Experimental results

## Nb5Si3 (298.15 K)
Lab-measured results
heat capacity: 181.4 J/(mol K)

## Al2O3 (R-3c, α, corundum, 298 K)
Lab-measured results
heat capacity: 79.04 J/(mol K)

## Y2O3 (cubic, 300 K)
Lab-measured results
heat capacity: 104 J/(mol K)

## Li2TiO3 (298.15 K)
Lab-measured results
heat capacity: 109.9 J/(mol K)

## K2B4O7 (298.15 K)
Lab-measured results
heat capacity: 170.5 J/(mol K)

## SiO2 (α-tridymite, 298 K)
Lab-measured results
heat capacity: 44.25 J/(mol K)

## KMg3(AlSi3O10)(OH)2 (phlogopite, natural mineral)
Lab-measured results
heat capacity: 359 J/(mol K)

## KClO3 (mean over range, previously fused, 289 to 371 K)
Lab-measured results
heat capacity: 107.4 J/(mol K)

## CsF (283 K)
Lab-measured results
heat capacity: 48.4 J/(mol K)

## LiF
Lab-measured results
heat capacity: 39 J/(mol K)

## KNO3 (Pnma, α, orthorhombic, G0_2, 298 K)
Lab-measured results
heat capacity: 96.4 J/(mol K)

## SnI2 (298.15 K)
Lab-measured results
heat capacity: 78.45 J/(mol K)

## MgS (298 K)
Lab-measured results
heat capacity: 46 J/(mol K)

## C (diamond)
Lab-measured results
heat capacity: 6.155 J/(mol K)

## Ni (298 K)
Lab-measured results
heat capacity: 26.24 J/(mol K)

## PtTe (296.08 K)
Lab-measured results
heat capacity: 49.9 J/(mol K)

## SiC (hexagonal, alpha, 298.15 K)
Lab-measured results
heat capacity: 26.69 J/(mol K)

## V2O5 (298.15 K)
Lab-measured results
heat capacity: 130.6 J/(mol K)

## Tl (293 K)
Lab-measured results
heat capacity: 26.3 J/(mol K)

## Zn (mean over 0-100 °C, 273 to 373 K)
Lab-measured results
heat capacity: 24.8 J/(mol K)

## CeO2 (cubic)
Lab-measured results
heat capacity: 62.1 J/(mol K)

## Li2O (corrected for impurities, 298.89 K)
Lab-measured results
heat capacity: 54.15 J/(mol K)

## BN (R3m, r-BN, 300 K)
Lab-measured results
heat capacity: 20.71 J/(mol K)

## Si (Fd-3m, diamond, mean over 0-100 C, 273 to 373 K)
Lab-measured results
heat capacity: 20.5 J/(mol K)

## Y2.97Nd0.03Al5O12 (ceramic, 1.0 at% Nd:YAG, 298 K)
Lab-measured results
heat capacity: 360 J/(mol K)

## SiO2 (quartz, 273 K)
Lab-measured results
heat capacity: 41.91 J/(mol K)

## Al2SiO5 (Pnma, sillimanite, 298 K)
Lab-measured results
heat capacity: 122.6 J/(mol K)

## Mn (β, 298 K)
Lab-measured results
heat capacity: 27.4 J/(mol K)

## Nd (hexagonal)
Lab-measured results
heat capacity: 27.45 J/(mol K)

## GaSb
Lab-measured results
heat capacity: 49.379 J/(mol K)

## As2O3 (claudetite, 296 K)
Lab-measured results
heat capacity: 102 J/(mol K)

## Ca4Si3O10(H2O)1.5 (298 K)
Lab-measured results
heat capacity: 353.8 J/(mol K)